{"formula": "BaSO4 (baryte)", "source": "experimental", "elastic constant C55 [GPa]": 29}